Measured properties

compound & method & optical gap [eV] \\
\hline
TeI (α, allowed transition, optical absorption, 300 K) & experiment & 1.32 \\